Experimental results

- Ru (N2 edge (4p1/2), for Ru): core-level binding energy (measured) 46.5 eV
- Mn (2p1/2, for Mn): core-level binding energy (measured) 649.4 eV
- KCl (3p, charging-corrected, relative to vacuum, for K): core-level binding energy (measured) 21.4 eV
- Mo (film, 3d5/2, component in Cr-Mo-N film, for Mo): core-level binding energy (measured) 228 eV
- FePO4 (1s, phosphate oxygen; sample contains water of crystallization, for O): core-level binding energy (measured) 531.7 eV
- Al2O3 (film, Al 2p, component in passive film, for Al): core-level binding energy (measured) 74.87 eV
- Gd (4d, for Gd): core-level binding energy (measured) 141 eV
- RbF (3s, for Rb): core-level binding energy (measured) 320 eV
- CuInSe2 (3d5/2, p-type, below sputtered-off oxide layer, for In): core-level binding energy (measured) 444.5 eV
- MgCl2(H2O)6 (Mg 1s, for Mg): core-level binding energy (measured) 1304.8 eV
- NaNO3 (1s, for N): core-level binding energy (measured) 407.4 eV
- Pb (4d5/2, for Pb): core-level binding energy (measured) 412 eV
- Pt (4s, for Pt): core-level binding energy (measured) 725.7 eV
- Yb2O3 (4f, ionization energy from vacuum level, lower-energy peak, for Yb): core-level binding energy (measured) 13.6 eV
- C (graphite, 1s, approximate, for C): core-level binding energy (measured) 284 eV
- Cr2O3 (O 1s, relative to Fermi level, for O): core-level binding energy (measured) 529.3 eV